Values from experiment

compound, source, unit cell
"Be2V (P63/mmc, C14)", experimental, "a = 4.385 Å, c = 7.13 Å"
Ti50Zr35Ni15 (1/1 cubic approximant), experimental, a = 14.32 Å